{"formula": "Mg1.2Fe1.6Ti0.2O4 (Fd-3m, polycrystal, spinel, slowly cooled from 1200 C)", "source": "experimental", "Curie temperature [°C]": 210}
{"formula": "BaCo2Fe15.4Ga0.6O27 (P63/mmc, W-type hexagonal ferrite)", "source": "experimental", "Curie temperature [°C]": 451}